Values from experiment

Experiment gives Be4Si2O7(OH)2 (bertrandite, approximate, natural mineral) a density of 2.6 g/cm³.

Experiment gives (NH4)3AlF6 (cubic, 298 K) a density of 1.8 g/cm³.

Experiments find that MgAl2O4 (cubic) has a density of 3.6 g/cm³.

Experiments find that ZrO2 (baddeleyite, natural mineral, 95.2 wt% ZrO2) has a density of 5.7 g/cm³.

Experiment gives CdCr2Se4 (monoclinic defect-NiAs, high-pressure phase retained by quenching, 298 K) a density of 5.8 g/cm³.

Experiments find that HfO2 (film, monoclinic, ALD film, 78.8 nm thick, mainly monoclinic) has a density of 9.7 g/cm³.

Experiment gives Sn a density of 7.3 g/cm³.

Experiments find that Mo2NiB2 (Immm) has a density of 8.8 g/cm³.

Experiments find that Rb (4 K) has a density of 1.6 g/cm³.

Experiment gives Ca3Al2O6 (Pa-3, cubic) a density of 3 g/cm³.

Experiment gives MgSiO3 (clinoenstatite, monoclinic) a density of 3.2 g/cm³.

Experiments find that CoH(PF3)4 (C2/c, X-ray density, crystal grown at about -125 C) has a density of 2.5 g/cm³.

Experiment gives SiO2 (amorphous, film, wet thermal oxide, 425 nm thick) a density of 2.2 g/cm³.

Experiments find that EuB6 (cubic, 298 K) has a density of 4.9 g/cm³.

Experiments find that Ce2(WO4)3 (monoclinic) has a density of 6.8 g/cm³.

Experiments find that Tl2O3 (Ia-3, Mn2O3 type (D5_3), 273 K) has a density of 10 g/cm³.

Experiments find that MgSiO3 (R-3, ilmenite, from X-ray cell) has a density of 3.8 g/cm³.

Experiment gives ThS2 (Pnma, C23) a density of 7.2 g/cm³.

Experiments find that Tl2PbGeS4 (monoclinic, calculated from X-ray cell) has a density of 6.4 g/cm³.

Experiments find that FeAsS (arsenopyrite) has a density of 6.2 g/cm³.

Experiment gives (NH4)2GeF6 (hexagonal) a density of 2.6 g/cm³.

Experiments find that SiC (ceramic, hot pressed) has a density of 3.2 g/cm³.

Experiments find that USi3 (β) has a density of 8.2 g/cm³.

Experiments find that BaAl1.6Fe10.4O19 (ceramic, M-type hexaferrite, X-ray theoretical density, sintered with 3 wt% Bi2O3) has a density of 5.1 g/cm³.